compound	reflectance (experimental) [%]
ZnS (F-43m, sphalerite, green light)	18
HgS (at 546 nm, cinnabar, along c)	30
Mo (at 248 nm)	70
Cu9Fe9S16 (P-42m, at 400 nm, mooihoekite)	14